Bandgap
- MnTa₃S₆: 0 eV
- K₂Sn₂S₅: 2.36 eV
- TlGaS₂: 2.45 eV
- SrEr₂S₄: 3.54 eV